By experiment, one obtains for Ca (provisional value, 273.2 K) a thermal conductivity of 2.06 W/(cm K).